Experimental results

## Y2(SO4)3(H2O)8 (C2/c, at 589 nm, middle principal value)
Measured results
refractive index: 1.5

## Mg4Fe3Si8O22(OH)2 (at 589 nm, cummingtonite, greatest principal value)
Measured results
refractive index: 1.7

## AgCl (at 430 nm)
Measured results
refractive index: 2.1

## K2CuCl4(H2O)2 (at 687 nm, along c)
Measured results
refractive index: 1.6